formula	unit cell (lab-measured)
NbSe2 (hexagonal)	a = 3.45 Å